Measured properties

When YbB6 (load 490 mN) is measured, the Vickers hardness is 25.5 GPa. Researchers measured Si ((100) face, 50 g load) and found that its Vickers hardness is 11.2 GPa.